It takes 2.35 eV to lift an electron across the band gap of (K3I)SmB12(GaS4)3. Pb7S2Br10 is a semiconductor with a band gap of around 2.0 eV. The band gap in K3Ta2AsS11 amounts to approximately 2.21 eV. It takes 2.71 eV to lift an electron across the band gap of Na2ZnSn2S6.